Reported measurements

| compound | defect level below the conduction band [eV], experimental |
|---|---|
| GaN (acceptor, n-type, 0.2-2.5 MeV irradiated, proposed identity, for Ga vacancy-N interstitial complex) | 0.2 |
| C (diamond, donor (+/0), substitutional, for P) | 0.6 |
| Si (single negative charge state, neutron irradiated, for divacancy) | 0.39 |
| SiC (6H, donor, for V) | 1.42 |
| GaAs (F-43m, zincblende, donor, for S) | 0.00589 |
| GaP (one-electron center, for O, 0 K) | 0.899 |
| Si (acceptor, for Hg) | 0.31 |
| SnO2 (P42/mnm, rutile, donor, deeper of two levels, for O vacancy) | 0.15 |
| Si (donor, deeper level, annealed around 450 C, for oxygen-related thermal donor) | 0.13 |
| Si0.95Ge0.05 (-/-- transition, radiation-induced, n-type Sb-doped, for divacancy) | 0.264 |
| Si (Fd-3m, diamond, shallow donor, for As) | 0.054 |
| GaAs (Cr2+ to Cr3+ + electron in conduction band, optical threshold, semi-insulating, for Cr, 82 K) | 0.73 |
| C (Fd-3m, film, diamond, deuterium-related donor, B-doped layer deuterated, annealed 520 C 0.5 h, for D) | 0.23 |
| GaAs (midgap donor, thermal ionization energy, DLTS value corrected for capture activation, for EL2 native defect) | 0.75 |
| GaAs (F-43m, zincblende, donor, for S) | 0.0061 |
| Si (acceptor -/0, interstitial, for V) | 0.16 |
| Si (donor, for W) | 0.81 |
| Ge (irradiated, for As-vacancy pair (E-centre)) | 0.27 |
| GaAs (double deep donor, EL2, second level, for As antisite (As on Ga site)) | 1 |
| C (diamond, deep donor, substitutional, thermal ionization energy, for N) | 1.7 |
| Si (single donor, negative-U defect, for interstitial B) | 0.13 |
| GaAs (film, metastable deep center, one of three levels, N-doped chloride VPE layer, for N-related complex) | 0.33 |
| Ge (double donor, second ionisation level, for Te) | 0.3 |
| Ga2O3 (deep acceptor, mainly on octahedral Ga(II) site, for Fe) | 0.8 |